Experimental results

| composition | linear thermal expansion coefficient [10⁻⁶/K], experimental |
|---|---|
| Ag (Fm-3m, fcc, 293 K) | 18.85 |
| CrB2 (hexagonal) | 10.5 |
| SiO2 (amorphous, 300 K) | 0.3 |
| HfO2 | 6.8 |
| TiO2 (average over axes, (2a+c)/3, 299 to 1383 K) | 9.13 |
| Fe0.75Pt0.25 (298 K) | -30 |
| LiBr (100 to 200 K) | 39.3 |
| Ti5Si3 (approximate) | 10.8 |
| InN (in the basal plane, 190 K) | 3.4 |
| Ca0.8Mg1.2Si2O6 (clinopyroxene, mean from room temperature, along c) | 6.8 |
| SrO (cubic, 298 to 1273 K) | 13.53 |
| Si3N4 (hexagonal, 298 to 1273 K) | 2.8 |
| Si3N4 (α, 298 to 1773 K) | 3.66 |
| InN | 3.83 |
| Nb (bcc, 873 K) | 8.3 |
| Co (hexagonal, measured at 60 C, reduced to room temperature, in the basal plane, 298 K) | 12 |
| Al (wire) | 23.6 |
| CaCO3 (calcite, in the basal plane, 273 K) | -5.7 |
| SiC (mean over range, 298 to 1523 K) | 4.4 |
| Fe2B (body-centered tetragonal, 373 to 1073 K) | 9.2 |
| Bi (in the basal plane, 4 K) | 0.08 |
| AlN (ceramic, 298 to 1273 K) | 5.64 |
| HgCl (along c, 200 K) | 0.3 |
| Ti3SiC2 (along c) | 10 |
| ZrSiO4 (I41/amd, zircon, along c) | 6.2 |
| NH4H2PO4 (along a, 293 K) | 37 |
| Cd (polycrystal, directional average of measured single-crystal data, 293 K) | 30.8 |
| Ta (273 to 373 K) | 6.57 |
| CoS2 (Pa-3, pyrite) | 12.74 |
| ZrC (1273 to 2273 K) | 9 |
| Al2O3 (sapphire, 298 K) | 6 |
| Co (273 to 373 K) | 13.7 |